Laboratory data

Researchers measured Al2O3 (approximate) and found that its melting point is 2025 °C.
When NbC (face-centred cubic) is measured, the melting point is 3438 °C.
Researchers measured InSb (cubic) and found that its melting point is 535 °C.
When Ag2Mo2O7 is measured, the melting point is 516 °C.
When KPO3 is measured, the melting point is 817 °C.
Researchers measured Li2BeF4 and found that its melting point is 459 °C.
Researchers measured GdIn (congruent) and found that its melting point is 1250 °C.
Researchers measured Rb3FeCl5 (incongruent) and found that its melting point is 467 °C.
When CaSiO3 (α, pseudowollastonite) is measured, the melting point is 1548 °C.
When Zn(NO3)2(H2O)6 (Pna21) is measured, the melting point is 36.1 °C.
When CuO (C2/c, tenorite) is measured, the melting point is 1336 °C.
When DyI2 is measured, the melting point is 659 °C.
When Lu2Si2O7 (C2/m, thortveitite, Ce-doped, congruent) is measured, the melting point is 1900 °C.
Researchers measured CdCl2 and found that its melting point is 568.5 °C.
When XeFSb2F11 is measured, the melting point is 63 °C.
When SmBr2 (approximate value) is measured, the melting point is 700 °C.